Values from experiment

Measurements on ZrV2 (Fd-3m, C15) yield a superconducting temperature of 7.9 K. By experiment, one obtains for S8ScMo6 (R-3, Mo6PbS8 type) a superconducting temperature of 3.6 K.